Laboratory data

formula & method & band gap [eV] \\
\hline
Li2CdGeS4 & experiment & 3.15 \\
CdSiAs2 (chalcopyrite) & experiment & 1.51 \\
HgI2 (beta (orthorhombic, yellow), phase stable above 130 C) & experiment & 2.5 \\
SbI3 & experiment & 2.2 \\
Sb2S3 (Pnma, orthorhombic, direct, 298 K) & experiment & 1.72 \\
GaN (0 K) & experiment & 3.5 \\
ZnIn2Se4 (one of three discrepant reported values) & experiment & 1.82 \\
GaN & experiment & 3.41 \\